GaP (double acceptor (2-/-), substitutional on cation site, for Fe) was studied experimentally, and its defect level above the valence band equals 2.09 eV.
As measured, TiO2 (P42/mnm, rutile, acceptor-side deep level, approximate, tentative assignment to Ti vacancy, slightly oxidized sample, for Ti vacancy) is found to have a defect level above the valence band of 1.2 eV.
As measured, Si (for Au) is found to have a defect level above the valence band of 0.39 eV.
SiC (8e+16 carriers per cm³, acceptor, for Be, 100 to 400 K) was studied experimentally, and its defect level above the valence band equals 0.42 eV.
As measured, GaAs (acceptor, Ga site, extrapolated to 0 K, for Cr, 0 K) is found to have a defect level above the valence band of 0.69 eV.
As measured, Si (acceptor, substitutional, doped from melt, for In) is found to have a defect level above the valence band of 0.16 eV.
Si (double donor, +/++ transition, activation energy for hole emission, for vacancy) was studied experimentally, and its defect level above the valence band equals 0.13 eV.
Si (for Au) was studied experimentally, and its defect level above the valence band equals 0.35 eV.
As measured, GaP (acceptor (-/0), substitutional on cation site, for Ni) is found to have a defect level above the valence band of 0.5 eV.
Si (Pd-related centre, probably Td symmetry, for Pd) was studied experimentally, and its defect level above the valence band equals 0.33 eV.
As measured, GaAs (acceptor, one of two levels, for Fe) is found to have a defect level above the valence band of 0.52 eV.
ZnSe (acceptor, approximate, for A-center (Zn vacancy-donor pair)) was studied experimentally, and its defect level above the valence band equals 0.6 eV.
Si (metastable orthorhombic pair, interstitial Fe second-nearest neighbour to substitutional B; hole emission activation energy, for Fe-B pair) was studied experimentally, and its defect level above the valence band equals 0.074 eV.
GaP (single acceptor (0/-), for Mn) was studied experimentally, and its defect level above the valence band equals 0.4 eV.
Si (donor, the 1.014 eV luminescence centre, for complex of substitutional Cu with three interstitial Cu) was studied experimentally, and its defect level above the valence band equals 0.1 eV.
GaAs (Cu-related acceptor, deeper level, for Cu) was studied experimentally, and its defect level above the valence band equals 0.45 eV.
As measured, Ge (donor, substitutional, for Ag) is found to have a defect level above the valence band of 0.035 eV.
Si (Fd-3m, diamond, donor, for Fe) was studied experimentally, and its defect level above the valence band equals 0.39 eV.
As measured, ZnO (acceptor, activation energy, for As) is found to have a defect level above the valence band of 0.18 eV.
As measured, GaAs (H0, irradiation-induced, for As vacancy-As interstitial pair) is found to have a defect level above the valence band of 0.06 eV.
GaAs (acceptor, for Si) was studied experimentally, and its defect level above the valence band equals 0.03 eV.
SiC (R3m, 15R, acceptor, one of inequivalent lattice sites, for Al) was studied experimentally, and its defect level above the valence band equals 0.221 eV.
As measured, Si (hole trap, 1 MeV electron irradiated, for divacancy) is found to have a defect level above the valence band of 0.21 eV.
As measured, GaAs (acceptor, second Fe-related level besides the one at 0.52 eV, for Fe) is found to have a defect level above the valence band of 0.37 eV.
Si (hole trap, for Ag) was studied experimentally, and its defect level above the valence band equals 0.29 eV.
GaAs (F-43m, zincblende, acceptor, As site, for Si) was studied experimentally, and its defect level above the valence band equals 0.0345 eV.
CdTe (acceptor, A-center, Cl-implanted, for Cd vacancy-Cl complex) was studied experimentally, and its defect level above the valence band equals 0.12 eV.
As measured, SiC (P63mc, 6H, donor, for Er) is found to have a defect level above the valence band of 0.78 eV.
As measured, GaAs (acceptor, for Sn) is found to have a defect level above the valence band of 0.17 eV.
GaP (deep acceptor, Fe3+/Fe2+, thermal activation energy, p-type, for Fe) was studied experimentally, and its defect level above the valence band equals 0.7 eV.
As measured, C (diamond, acceptor, natural type IIb diamond, for B) is found to have a defect level above the valence band of 0.368 eV.
Ge (donor, +/0, substitutional, for Ag) was studied experimentally, and its defect level above the valence band equals 0.035 eV.